[lab-measured] GaAs (film, 3e+14 carriers per cm³, n-type, undoped MO-VPE layer, 77 K): electron mobility = 68000 cm²/(V s)
[lab-measured] ZnSe (1e+15 carriers per cm³, Ga-doped, Zn-fired, Hall, 300 K): electron mobility = 150 cm²/(V s)
[lab-measured] Ga2Te3 (zincblende, 298 K): electron mobility = 50 cm²/(V s)
[lab-measured] Bi2Te3 (film, 1e+20 carriers per cm³, n-type, (00l)-oriented film, in the basal plane, 298 K): electron mobility = 52 cm²/(V s)